Cd₄P₂Cl₃ has an energy gap of 2.21 eV.

Mo₄P₃ has no energy gap: it is a metal.